Reported measurements

## ZrCo2 (Fd-3m, MgCu2 type)
Lab-measured results
unit cell: a = 6.94 Å